Reported measurements

| composition | nanoindentation hardness [GPa], measured |
|---|---|
| Fe2Ti (reaction phase in brazed joint) | 13 |